Experimental results

[measured] YGe (above polymorphic transformation, 973 to 1293 K): linear thermal expansion coefficient = 14.1 10⁻⁶/K
[measured] Cu6Sn5: linear thermal expansion coefficient = 19 10⁻⁶/K
[measured] Fe3O4 (magnetite, 673 K): linear thermal expansion coefficient = 16 10⁻⁶/K
[measured] Al2O3 (R-3c, ceramic, corundum, 298 to 473 K): linear thermal expansion coefficient = 7.1 10⁻⁶/K
[measured] Sn: linear thermal expansion coefficient = 23.2 10⁻⁶/K
[measured] W (certified reference material, 140 K): linear thermal expansion coefficient = 3.59 10⁻⁶/K
[measured] LaCo0.9Mg0.1O3 (in air, oxygen-deficient (O3-delta), 1073 to 1273 K): linear thermal expansion coefficient = 19.5 10⁻⁶/K
[measured] ZnS (Irtran-2, 298 to 373 K): linear thermal expansion coefficient = 6.6 10⁻⁶/K
[measured] In (298 K): linear thermal expansion coefficient = 31.4 10⁻⁶/K
[measured] LiYF4 (I41/a, scheelite, Nd-doped, along a): linear thermal expansion coefficient = 13 10⁻⁶/K
[measured] ZrO2: linear thermal expansion coefficient = 7.5 10⁻⁶/K
[measured] ZrBe13 (polycrystal, 300 to 922 K): linear thermal expansion coefficient = 13.9 10⁻⁶/K